composition	elastic constant C33 (experimental) [GPa]
CaWO4	130.18
AlN (P63mc, wurtzite)	388.5